Laboratory data

Cu2O (for Cu, 1173 K) by measurement -> diffusion coefficient 7.7e-09 cm²/s